Experimental results

compound, source, elastic constant C12 [GPa]
"Fe (α, 298 K)", experimental, 135
Fe, experimental, 146.5
"ZnS (cubic, adiabatic, 298 K)", experimental, 59
V2O3 (273 K), experimental, 67
Ni (fcc), experimental, 150
KCl (800 K), experimental, 7.8
GaAs (298 K), experimental, 53.84
"SrO (Fm-3m, NaCl type, 298 K)", experimental, 45
Gd2(MoO4)3, experimental, 12.8
"PbSe (cubic, 298 K)", experimental, 19.3
"CuZn (β-brass, 298 K)", experimental, 109.1
"Xe (Fm-3m, fcc, 10 K)", experimental, 2.87
Ce (γ), experimental, 14.3
Nb, experimental, 133
"Pb (adiabatic, 298 K)", experimental, 42.3
Cu0.52Zn0.48 (β), experimental, 109.7
"K (adiabatic, 298 K)", experimental, 3.14
"Ag (extrapolated to 0 K, 0 K)", experimental, 97.3
"Mg1.8Fe0.2SiO4 (Fd-3m, ringwoodite, hydrous, about 1 wt% H2O, 298 K)", experimental, 116.2
"Fe (low reliability, 300 K)", experimental, 135.44
"Li (cubic, 298 K)", experimental, 11.44
CsI (293 K), experimental, 7.1
"Pb (cubic, 298 K)", experimental, 40
"Re (hexagonal, 298 K)", experimental, 270